Experimental results

Experiments find that Au (60% cold worked) has a Young's modulus of 77 GPa.
Experiment gives Zn (along a, 296 K) a Young's modulus of 120 GPa.
Experiment gives ZrHfNbTaC4 (Fm-3m, rock-salt) a Young's modulus of 551 GPa.
Experiments find that In (fct) has a Young's modulus of 11 GPa.
Experiments find that La has a Young's modulus of 34 GPa.
Experiment gives Mo (Im-3m, bcc) a Young's modulus of 341 GPa.
Experiments find that Si (film, LPCVD polysilicon, standard deposition) has a Young's modulus of 192 GPa.
Experiments find that Be has a Young's modulus of 292 GPa.
Experiments find that BeO (ceramic, 99.6% purity) has a Young's modulus of 350 GPa.
Experiment gives Si3N4 (whisker, along whisker axis, α or β not distinguished) a Young's modulus of 382 GPa.
Experiment gives W (polycrystal, fibre) a Young's modulus of 413 GPa.
Experiments find that Ru (P63/mmc, hcp) has a Young's modulus of 447 GPa.
Experiment gives Pt (298 K) a Young's modulus of 167 GPa.
Experiment gives Cr2AlC (polycrystal, parallel to compaction direction, sample density 4.97 g/cm3) a Young's modulus of 330 GPa.
Experiment gives MgAl2O4 (spinel) a Young's modulus of 284 GPa.
Experiments find that SiO2 (amorphous) has a Young's modulus of 60 GPa.